U (polycrystal, orthorhombic, 600 K) by measurement -> linear thermal expansion coefficient 19 10⁻⁶/K
BeO (ceramic, 99% BeO, 298 to 673 K) by measurement -> linear thermal expansion coefficient 7.5 10⁻⁶/K
Tc (average over crystal axes, 300 K) by measurement -> linear thermal expansion coefficient 8.1 10⁻⁶/K
Mg2Al4Si5O18 (hexagonal cordierite (indialite structure), along a, 298 to 912 K) by measurement -> linear thermal expansion coefficient 3.27 10⁻⁶/K
TiO2 (ceramic, commercial substrate) by measurement -> linear thermal expansion coefficient 10 10⁻⁶/K
SiC (average) by measurement -> linear thermal expansion coefficient 4.7 10⁻⁶/K
SiC (ceramic, hot pressed, 0% porosity, 293 to 1673 K) by measurement -> linear thermal expansion coefficient 4.6 10⁻⁶/K
Ti4C2S2 (Ti4C2S2 type, hexagonal, along a, 298 to 1222 K) by measurement -> linear thermal expansion coefficient 8.55 10⁻⁶/K
Si (film, average for polycrystalline thin film) by measurement -> linear thermal expansion coefficient 2.6 10⁻⁶/K
VSi2 by measurement -> linear thermal expansion coefficient 14.65 10⁻⁶/K
BeO (ceramic, 99% BeO, 673 to 1073 K) by measurement -> linear thermal expansion coefficient 10.3 10⁻⁶/K
Pt (273 to 673 K) by measurement -> linear thermal expansion coefficient 9.4 10⁻⁶/K
Mo (Im-3m, bcc, 298 to 1273 K) by measurement -> linear thermal expansion coefficient 5.75 10⁻⁶/K
Al2O3 (polycrystal, α, 99.9% pure fiber, 1173 to 1773 K) by measurement -> linear thermal expansion coefficient 9.6 10⁻⁶/K
ZnO (P63mc, wurtzite, along a) by measurement -> linear thermal expansion coefficient 4.75 10⁻⁶/K
Al5BO9 (ceramic, mean linear coefficient of polycrystal) by measurement -> linear thermal expansion coefficient 6.05 10⁻⁶/K
Mg (polycrystal, randomly oriented, mean of several measurements, 273 to 573 K) by measurement -> linear thermal expansion coefficient 27 10⁻⁶/K
Co (hcp, 273 to 373 K) by measurement -> linear thermal expansion coefficient 12.5 10⁻⁶/K
Si3N4 (298 to 573 K) by measurement -> linear thermal expansion coefficient 2.45 10⁻⁶/K
BeO (ceramic, α, 99.5% BeO, 2.90 g/cm3, 298 to 1473 K) by measurement -> linear thermal expansion coefficient 9.4 10⁻⁶/K
Zr2WP2O12 (ceramic, about 97% dense, sintered with MgO additive) by measurement -> linear thermal expansion coefficient -3.4 10⁻⁶/K
Zn (hexagonal, along c, 298 to 373 K) by measurement -> linear thermal expansion coefficient 60 10⁻⁶/K
Si (1000 K) by measurement -> linear thermal expansion coefficient 4.335 10⁻⁶/K
Co (α, 673 K) by measurement -> linear thermal expansion coefficient 15.7 10⁻⁶/K